GaAs (low-frequency) | lab-measured | static permittivity 13.1
Pb0.48Ca0.52(Fe0.5Nb0.5)0.9Sn0.1O3 (ceramic, microwave frequency) | lab-measured | static permittivity 93.6
Ti0.9Ge0.1O2 (ceramic, at 4 GHz) | lab-measured | static permittivity 80
Bi0.36Pb0.64Sc0.36Ti0.64O3 (ceramic) | lab-measured | static permittivity 1450
InAs (300 K) | lab-measured | static permittivity 15.1
NaCl (100 Hz to 10 MHz, 298 K) | lab-measured | static permittivity 5.9
SnTe (from infrared, 298 K) | lab-measured | static permittivity 1770
PbZr0.4Ti0.6O3 (film, zero DC field, epitaxial film on SrTiO3 (100), along c) | lab-measured | static permittivity 169